Experimental results

Cu (regression of all experimental data, for H) by measurement -> diffusion prefactor D0 0.017 cm²/s
Mo2Zr (chemical interdiffusion, for Mo, 1093 to 1718 K) by measurement -> diffusion prefactor D0 0.001 cm²/s